Laboratory data

According to lab measurements, Ba8Ga16Ge30 (type-I clathrate, mean over the investigated range above room temperature) has a linear thermal expansion coefficient of 14.2 10⁻⁶/K.
According to lab measurements, Al2O3 (α, 1900 K) has a linear thermal expansion coefficient of 11 10⁻⁶/K.
In the laboratory, Na2CsC60 (Pa-3, powder, primitive cubic, 200 to 265 K) shows a linear thermal expansion coefficient of 22 10⁻⁶/K.
In the laboratory, CuCl (F-43m, sphalerite, 300 K) shows a linear thermal expansion coefficient of 15.4 10⁻⁶/K.
In the laboratory, ZrB2 (approximate) shows a linear thermal expansion coefficient of 7.5 10⁻⁶/K.
In the laboratory, PbWO4 (along c, 293 to 1073 K) shows a linear thermal expansion coefficient of 24 10⁻⁶/K.
In the laboratory, Pu (polycrystal, face-centred orthorhombic, 550 K) shows a linear thermal expansion coefficient of 34.6 10⁻⁶/K.
In the laboratory, Pu (β, 388 to 473 K) shows a linear thermal expansion coefficient of 30.3 10⁻⁶/K.
According to lab measurements, LuBO3 (calcite, along a) has a linear thermal expansion coefficient of 1.5 10⁻⁶/K.
In the laboratory, MnFe2O4 (spinel, listed for 800 °C) shows a linear thermal expansion coefficient of 12.5 10⁻⁶/K.
In the laboratory, SiO2 (polycrystal, quartz, 293 to 673 K) shows a linear thermal expansion coefficient of 17 10⁻⁶/K.
According to lab measurements, Ir (600 K) has a linear thermal expansion coefficient of 7.02 10⁻⁶/K.